Q: What density has been measured for K2GeF6?
A: 3.32 g/cm³.

Task: give the experimental result for Tl2SnTe3 (orthorhombic, directly measured).
Answer: density 7.53 g/cm³

Task: give the experimental result for HgSe (tiemannite).
Answer: density 8.39 g/cm³

Task: give the experimental result for Er2(SO4)3(H2O)8 (monoclinic).
Answer: density 3.19 g/cm³

Task: give the experimental result for LiCaAlF6 (P-31c, Cr-doped).
Answer: density 2.989 g/cm³

Q: What density has been measured for Ag2Se (high-naumanite, cubic, 443 K)?
A: 7.862 g/cm³.

Q: What density has been measured for Pb2(UO2)(PO4)2 (parsonsite)?
A: 6.23 g/cm³.

Q: What density has been measured for Sn (gray, 293 K)?
A: 5.8 g/cm³.

Q: What density has been measured for Ce (298 K)?
A: 6.78 g/cm³.

Q: What density has been measured for Cu13La5Se14 (orthorhombic, Cu13La5Se14 type)?
A: 6.69 g/cm³.

Task: give the experimental result for Nd6MnGe2S14 (hexagonal, X-ray density).
Answer: density 4.915 g/cm³

Task: give the experimental result for Co3Si5U2 (Ibam, X-ray density).
Answer: density 8.79 g/cm³